## NaCl (Fm-3m, NaCl type, 298 K)
Experimental results
standard entropy: 72.8 J/(mol K)

## Fe0.947O (298 K)
Experimental results
standard entropy: 57.61 J/(mol K)

## Dy (298 K)
Experimental results
standard entropy: 75.3 J/(mol K)

## TiSi2 (298.15 K)
Experimental results
standard entropy: 61.1 J/(mol K)

## NaAlSi2O6 (C2/c, jadeite, 298.15 K)
Experimental results
standard entropy: 133.5 J/(mol K)

## NbS2 (298.15 K)
Experimental results
standard entropy: 71 J/(mol K)

## CaFe2O4 (298 K)
Experimental results
standard entropy: 145.7 J/(mol K)

## Te (298 K)
Experimental results
standard entropy: 49.221 J/(mol K)